Laboratory data

Sb2Te3 (80 K) by measurement -> Debye temperature 160 K
Cu (low-temperature limit, calorimetric) by measurement -> Debye temperature 347 K
Rh (calorimetric) by measurement -> Debye temperature 500 K
Cu (high-temperature value, from about a third of theta to theta, resistivity) by measurement -> Debye temperature 320 K